Q: What hole mass has been measured for PbSe (conductivity mass, band edge, from mt and ml, 4 K)?
A: 0.041 m_e.